Measured properties

compound	Curie temperature (measured) [K]
Tb2Sn2O7 (pyrochlore, non-collinear ordered spin ice with ferromagnetic component)	0.87
NdFe11TiN1.5 (I4/mmm, ThMn12 type)	740
Gd3C	500
ErMn2Ge2 (Er sublattice disordering; Mn sublattice antiferromagnetic)	5.1
(Cr0.975Mn0.025)2GeC	43
Y2Fe17 (hexagonal, approximate)	325
Fe0.5Ni0.5 (nominal 50%Fe-50%Ni)	753
UGaCo (P-62m, Fe2P type)	48
Ba2NaOsO6 (Fm-3m, double perovskite)	7
MnRhP (P-62m, Fe2P type)	401
Eu3S4 (from thermal expansion anomaly)	3.8
Fe60Ni20B20 (amorphous)	738
Gd67Co33 (amorphous)	169.9
La0.4Eu0.15Ca0.3Sr0.15MnO3 (Pnma, ceramic, orthorhombic perovskite)	130
Pr0.7Ca0.3Mn0.8Cr0.2O3 (Pnma, orthorhombic perovskite)	155
FeUO4 (Pbcn, orthorhombic Pbcn, lower transition, from antiferromagnetic to ferromagnetic state)	42